composition, source, refractive index
"FeSiO3 (Pbca, at 589 nm, orthopyroxene (orthorhombic), smoothed trend with composition, least principal value)", experimental, 1.768